In0.52Al0.48As (film, band-to-band PL peak energy, epitaxial layer on InP, photoluminescence, 77 K) | measured | band gap 1.51 eV
PbSe (300 K) | measured | band gap 0.27 eV